Laboratory data

formula, source, Pockels coefficient [pm/V]
"GdCa4O(BO3)3 (at 632.8 nm, r31, unclamped, 298 K)", lab-measured, 0.6